Measured properties

- MgO (298.15 K): standard entropy (experimental) 6.67 cal/(mol K)
- Mg2Si (298 K): standard entropy (experimental) 18 cal/(mol K)